Experimental results

[lab-measured] UO2.006 (for O, 673 to 1173 K): activation energy of diffusion = 87.8 kJ/mol
[lab-measured] Al2O3 (extrinsic, undoped crystal with Si impurity, for Cr, 1573 to 1873 K): activation energy of diffusion = 306 kJ/mol